Experiments find that Ge38Sb8I8 (isothermal, Murnaghan fit) has a bulk modulus of 64.7 GPa.